Measurements on GdPd2Ge (YPd2Si type) yield a unit cell of a = 7.431 Å, b = 7.014 Å, c = 5.607 Å.
Measurements on Ni (1673 K) yield a unit cell of a = 3.6 Å.
Measurements on Ca3Mn2O7 (I4/mmm, Ruddlesden-Popper type) yield a unit cell of a = 3.696 Å, c = 19.487 Å.
Measurements on ZnGa2S4 (tetragonal) yield a unit cell of a = 5.297 Å.
By experiment, one obtains for CoPt (P4/mmm, L1_0, 973 K) a unit cell of a = 3.8 Å, c = 3.7 Å.
By experiment, one obtains for Ca3Al2(SiO4)3 (Ia-3d, grossular, synthetic) a unit cell of a = 11.851 Å.
By experiment, one obtains for Cu2CdGeTe4 (tetragonal) a unit cell of c = 11.919 Å.
By experiment, one obtains for LiB(OH)4 (120 K) a unit cell of a = 7.936 Å, b = 8.522 Å, c = 9.176 Å.
Measurements on TlBa2Ca4Cu5O13 (P4/mmm, tetragonal) yield a unit cell of c = 22.254 Å.
By experiment, one obtains for Pb3Sb2S6 (falkmanite, monoclinic) a unit cell of a = 21.547 Å.
By experiment, one obtains for (LaS)1.15NbS2 (NbS2 (H) subcell of misfit layer compound) a unit cell of a = 3.31 Å, b = 5.797 Å, c = 23.043 Å.
Measurements on Pu (α, 299 K) yield a unit cell of c = 10.967 Å.
By experiment, one obtains for LiTbF4 a unit cell of a = 5.181 Å, c = 10.873 Å.
By experiment, one obtains for YbCl2 (SrI2 type) a unit cell of c = 6.698 Å.
By experiment, one obtains for NH2NO2 (monoclinic, A2/a setting) a unit cell of a = 6.65 Å, b = 4.79 Å, c = 7.86 Å.
By experiment, one obtains for Yb3S4 a unit cell of a = 12.71 Å, c = 12.88 Å.
Measurements on PbSb2O4 (tetragonal, PbO-rich limit of homogeneity range) yield a unit cell of a = 8.36 Å, c = 5.92 Å.
Measurements on Cr0.25Ni0.7Fe2.05O4 (Fd-3m, powder, spinel) yield a unit cell of a = 8.343 Å.
By experiment, one obtains for Sb5O7I (4MC (gamma)) a unit cell of a = 6.766 Å, b = 25.458 Å, c = 13.405 Å.
By experiment, one obtains for Rb2CrO4 (beta-K2SO4 type) a unit cell of a = 10.7 Å, b = 7.98 Å, c = 6.29 Å.
By experiment, one obtains for Ca5(SiO4)2CO3 (paraspurrite) a unit cell of a = 10.473 Å, b = 6.706 Å, c = 27.78 Å.
Measurements on Gd2Fe14B yield a unit cell of a = 8.78 Å, c = 12.09 Å.
Measurements on SnSe (orthorhombic distorted rock-salt, 300 K) yield a unit cell of a = 11.57 Å, b = 4.19 Å, c = 4.46 Å.
By experiment, one obtains for Ag2Ti(S2O7)3 (P-3) a unit cell of a = 16.518 Å, c = 10.191 Å.